Values from experiment

compound	vacancy migration energy (measured) [kcal/mol]
CsBr (for Cs)	13.4
BaF2 (for F)	13
CaF2 (Fm-3m, fluorite, anion vacancy, for F)	16
NaCl (for Cl)	23
NaBr (cation vacancy, for Na)	18
LiCl (for Li)	9.22
NaCl (anion vacancy, for Cl)	23